Measured properties

formula, source, melting point [°C]
"HfN (Fm-3m, rock salt)", experimental, 3310
"U (polycrystal, cast uranium)", experimental, 1130
"CaMg(SiO3)2 (C2/c, diopside)", experimental, 1391.5
"MgAl2O4 (Fd-3m, spinel, fused grain, 70.6% Al2O3, 28.8% MgO)", experimental, 2135
In2Se3, experimental, 888
"W (Im-3m, A2)", experimental, 3380
BeCl2, experimental, 399.2
Co(NO3)2(H2O)6, experimental, 57
U (γ), experimental, 1125
Ag2WO4, experimental, 600
Be, experimental, 1289
B, experimental, 2074
"Sb4Te7Ge (incongruent, peritectic)", experimental, 605
MgAl2O4 (Ti-doped), experimental, 2105
Cs5Hg19 (congruent), experimental, 164
NH4HSO4, experimental, 145
In, experimental, 160
CsAgBr2, experimental, 265
"ReF6 (body-centred cubic, triple point)", experimental, 18.5
Ag6Si2S7 (congruent), experimental, 735
Cs3Bi2Br9, experimental, 640
BiBr3, experimental, 220.4
CdBr2, experimental, 580
NH4OH (solid), experimental, -79